Measured properties

Task: give the experimental result for Sn (zero magnetic field).
Answer: superconducting temperature 3.7 K

Q: What superconducting temperature has been measured for CeCu2Si2 (polycrystal, less clean sample)?
A: 0.66 K.

Q: What superconducting temperature has been measured for Sr(Pd0.97Co0.03)2Ge2 (I4/mmm, ThCr2Si2 type)?
A: 2.6 K.

Q: What superconducting temperature has been measured for SrTiO3 (reduced, oxygen deficient)?
A: 0.3 K.

Task: give the experimental result for N0.85Nb0.75Zr0.25.
Answer: superconducting temperature 13 K

Task: give the experimental result for LuNi2B2C.
Answer: superconducting temperature 17 K

Task: give the experimental result for Nb0.6Pd0.4 (I-43m, A12).
Answer: superconducting temperature 1.7 K

Task: give the experimental result for TlBa2Ca3Cu4O11 (Tl1234, tetragonal).
Answer: superconducting temperature 122 K

Q: What superconducting temperature has been measured for Nb2.70SnZr0.30 (Pm-3n, A15)?
A: 18 K.

Task: give the experimental result for Bi2Sr2Ca2Cu3O10 (tetragonal Bi-2223, optimum oxygen content).
Answer: superconducting temperature 110 K

Task: give the experimental result for EuBa2Cu3O7 (oxygen-deficient).
Answer: superconducting temperature 94 K

Task: give the experimental result for Ba0.6K0.4BiO3 (perovskite).
Answer: superconducting temperature 29 K

Task: give the experimental result for Ba0.6K0.4BiO3 (perovskite).
Answer: superconducting temperature 31 K

Task: give the experimental result for Nb.
Answer: superconducting temperature 9.3 K

Task: give the experimental result for La0.55Lu0.45 (La type, hexagonal).
Answer: superconducting temperature 2.2 K

Q: What superconducting temperature has been measured for C0.977Nb?
A: 11 K.

Task: give the experimental result for In (tetragonal).
Answer: superconducting temperature 3.4 K

Q: What superconducting temperature has been measured for SnMo6S8 (Chevrel phase)?
A: 13 K.

Q: What superconducting temperature has been measured for Cu1.8Mo6S8 (Chevrel phase)?
A: 11 K.

Q: What superconducting temperature has been measured for CeCu2Si2 (approximate, near ambient pressure)?
A: 0.7 K.

Task: give the experimental result for SrPd2Sb2 (P4/nmm, polycrystal, CaBe2Ge2 type, high-Tc superconducting phase of the CaBe2Ge2-type polymorph).
Answer: superconducting temperature 1.9 K

Task: give the experimental result for YBa2Cu3O6.95 (film, resistive onset, oxygen content inferred from c).
Answer: superconducting temperature 89 K

Q: What superconducting temperature has been measured for Hg (rhombohedral (α))?
A: 4.2 K.

Task: give the experimental result for (LiFeO2)Fe2Se2 (zero resistance).
Answer: superconducting temperature 43 K

Task: give the experimental result for CTa (Fm-3m, film, B1).
Answer: superconducting temperature 5.1 K

Task: give the experimental result for Mo68Si32 (amorphous, film, sputtered or co-evaporated metallic glass).
Answer: superconducting temperature 6.7 K

Q: What superconducting temperature has been measured for Sn (film, maximum reported for thin films)?
A: 6 K.

Q: What superconducting temperature has been measured for Ag7F0.25N0.75O10.25?
A: 0.9 K.

Task: give the experimental result for Tl (high purity, residual resistance ratio 4e-4).
Answer: superconducting temperature 2.4 K

Q: What superconducting temperature has been measured for YBa2Cu3O7 (Y-123, optimally doped)?
A: 92 K.

Task: give the experimental result for Pb (zero magnetic field).
Answer: superconducting temperature 7.2 K

Task: give the experimental result for TlBa2CaCu2O7 (Tl-1212, oxygen content 7+y).
Answer: superconducting temperature 100 K